Laboratory data

formula	diffusion prefactor D0 (lab-measured) [cm²/s]
In0.99Zr0.01O1.505 (for O)	0.1
Fe0.8Pd0.2 (polycrystal, for Pd, 1373 to 1523 K)	1.84
Cu (impurity diffusion, for Zn)	0.34
Ta (for N, 1073 to 1573 K)	0.24
CaF2 (for Kr, 973 to 1213 K)	1e+10
Fe0.94Cr0.06 (polycrystal, for Cr, 1073 to 1673 K)	1.21
Co (polycrystal, paramagnetic, for Ni, 1465 to 1570 K)	0.1
Pb (for Pb)	1.37